{"formula": "Co (hcp, basal plane fault, 298 K)", "source": "lab-measured", "stacking-fault energy [J/m²]": 0.027}
{"formula": "Ag0.825Al0.175 (intrinsic fault, 298 K)", "source": "lab-measured", "stacking-fault energy [J/m²]": 0.002}